Values from experiment

By experiment, one obtains for ZrSi (293 K) a thermal conductivity of 15.6 W/(m K).

Measurements on Al2O3 (ceramic, 99.9% Al2O3, 1073 K) yield a thermal conductivity of 6.3 W/(m K).

Measurements on Au (approximate rounded value, 1300 K) yield a thermal conductivity of 250 W/(m K).

By experiment, one obtains for Ce (600 K) a thermal conductivity of 16.5 W/(m K).

By experiment, one obtains for GaAs (solid at the melting point, listed beside melt) a thermal conductivity of 7.12 W/(m K).

By experiment, one obtains for BeO (ceramic, 99% purity ceramic, 298 K) a thermal conductivity of 250 W/(m K).

By experiment, one obtains for HfN0.92 (ceramic, 298 K) a thermal conductivity of 15 W/(m K).

Measurements on Te (298 K) yield a thermal conductivity of 3 W/(m K).

By experiment, one obtains for SnS (undoped, total, along a, 873 K) a thermal conductivity of 0.3 W/(m K).

Measurements on SiC (CVD) yield a thermal conductivity of 250 W/(m K).

By experiment, one obtains for CaO (cubic, 1273 K) a thermal conductivity of 7.18 W/(m K).

Measurements on Co (α, hcp, 293 K) yield a thermal conductivity of 101 W/(m K).